Values from experiment

formula	work function (experimental) [eV]
Ta	4.11
W ((110) face, extrapolated to 0 K from 1845-2136 K)	5.18
Yb2O3 (apparent, from Richardson plot)	2.7
ZrC (Richardson work function, 1400 to 1800 K)	3.8
Ag (bulk)	4.3
Cu ((111) face)	4.94
MgO	4.4
In (face-centered tetragonal)	3.8
MoSe2 (monolayer, on graphene/SiC, in air at 20% humidity, n-doped, relative to graphene)	4.3
V (mean of literature values)	4.11
Cs	2.1
Ge	4.76
BaB6 (extrapolated to 0 K from linear high-temperature fit)	3.45
Al ((110) face, fcc)	4.06
LaB6 (Pm-3m, approximate, quoted with emission constant 29 A/cm2K2)	2.66
PuC (Richardson value, A = 404 A/cm2K2)	3.4